Y3Fe5O12 (garnet) | measured | saturation magnetisation 0.17 T
FeOOH (goethite, weak parasitic ferromagnetism, approximate) | measured | saturation magnetisation 0.0025 T
Fe (saturation flux density, 99.8% pure) | measured | saturation magnetisation 2.1 T
Ni0.692Fe0.239Co0.069 | measured | saturation magnetisation 1.2 T
Fe7Se8 (NiAs type) | measured | saturation magnetisation 0.088 T
BaNiFe17O27 (W-type hexaferrite, 300 K) | measured | saturation magnetisation 0.35 T
GdFe2 (Fd-3m, MgCu2 type, 0 K) | measured | saturation magnetisation 0.76 T
BaAl0.8Fe11.2O19 (ceramic, M-type hexaferrite, fields up to 20 kOe, about 96% dense, sintered with 3 wt% Bi2O3) | measured | saturation magnetisation 0.3 T
CoFe2O4 (spinel, 0 K) | measured | saturation magnetisation 0.62 T
Ho (4 K) | measured | saturation magnetisation 3.8 T
CuFe2O4 (spinel, slowly cooled, 298 K) | measured | saturation magnetisation 0.17 T
CrO2 (powder, acicular recording particles, rounded value) | measured | saturation magnetisation 0.6 T
Y2.5Gd0.5Fe4GaO12 (film, garnet, LPE film on GGG, nominal composition, 288 K) | measured | saturation magnetisation 0.02 T
Fe0.802Al0.198 (polycrystal, saturation induction Bs, slowly cooled from 750 C, 298 K) | measured | saturation magnetisation 1.6 T
Ni (fcc, bulk, 0 K) | measured | saturation magnetisation 0.64 T
CoFeNi | measured | saturation magnetisation 1.3 T
Co (298 K) | measured | saturation magnetisation 1.8 T
FeCo (bcc, 300 K) | measured | saturation magnetisation 2.5 T
NiMn0.02Fe1.5Al0.5O4 (polycrystal, corrected to X-ray density, 298 K) | measured | saturation magnetisation 0.1 T
Ni80Fe20 (cubic, 298 K) | measured | saturation magnetisation 1 T
Sr2FeMoO6 (tetragonal double perovskite, room-temperature value implied) | measured | saturation magnetisation 0.25 T
Y2.6Ca0.4Fe4.2V0.2In0.6O12 (Ia-3d, ceramic, garnet, 300 K) | measured | saturation magnetisation 0.14 T
Fe (nominally pure) | measured | saturation magnetisation 2.2 T
Y2.9La0.1Fe3.8Ga1.2O12 (film, epitaxial film, nominal composition) | measured | saturation magnetisation 0.0068 T
Eu3Fe5O12 (Ia-3d, garnet, bulk, 303 K) | measured | saturation magnetisation 0.12 T
Fe (maximum (low-temperature limit) value) | measured | saturation magnetisation 2.2 T
Er1.99Gd1.01Ga0.22Fe4.78O12 (Ia-3d, film, garnet, LPE epitaxial film on (111) Gd3Ga5O12) | measured | saturation magnetisation 0.015 T
FePt (P4/mmm, L1_0) | measured | saturation magnetisation 1.4 T
Fe (carbonyl iron) | measured | saturation magnetisation 2.2 T
Fe | measured | saturation magnetisation 2.2 T
Fe3O4 (film, oxidised evaporated iron film, initially annealed at 1100 C) | measured | saturation magnetisation 0.43 T
CrO2 (film, epitaxial on TiO2, 5 K) | measured | saturation magnetisation 0.82 T